Reported measurements

compound & method & diffusion prefactor D0 [cm²/s] \\
\hline
Co (chemical diffusion, 0.49 at% C, for C, 1123 to 1373 K) & experiment & 1.765 \\
Ca0.67Na0.33Al1.67Si2.33O8 (plagioclase, in air, for Yb, along perpendicular to [010]) & experiment & 3200 \\
Fe0.3Ni0.7 (γ, chemical interdiffusion, for Ni, 1273 to 1563 K) & experiment & 38.5 \\
Ni (for Ni) & experiment & 3.36 \\
Ca (Im-3m, bcc, for U, 773 to 1073 K) & experiment & 1.1e-05 \\
Ag (for Fe, 992 to 1201 K) & experiment & 2.4 \\
Ti (Im-3m, β, above about 1200 C, for Fe) & experiment & 15 \\
RbCl (308 C to melting point, for Kr) & experiment & 0.0075 \\
AgCl (for Sr, 528 to 671 K) & experiment & 0.33 \\
Be (for Ag, along c, 929 to 1170 K) & experiment & 0.41 \\
Ag (lattice diffusion, for Ag) & experiment & 0.895 \\
Y2O3 (chemical diffusion, from oxidation of the metal in air, for O) & experiment & 0.00143 \\
Ni (for Mo, 1400 to 1600 K) & experiment & 3 \\
ZnAl2O4 (for Zn) & experiment & 250 \\
Fe (ferrite, for Mn) & experiment & 1.49 \\
Ag (dilute, for Cd, 863 to 1213 K) & experiment & 0.44 \\
Fe0.395Ni0.605 (polycrystal, for W) & experiment & 23.82 \\
Ge (for Sb) & experiment & 7 \\
Hf (α, for C, 1393 to 2033 K) & experiment & 74 \\
Ni0.789Co0.211 (for Ni, 1439 to 1683 K) & experiment & 0.45 \\
Ag (polycrystal, for Pb, 973 to 1073 K) & experiment & 0.39 \\
ZrSiO4 (zircon, for U) & experiment & 16300 \\
Ag (interdiffusion, 0-2 at.% Cu, for Cu, 1023 to 1073 K) & experiment & 0.52 \\
Si (intrinsic diffusivity, low B concentration, for B) & experiment & 0.77 \\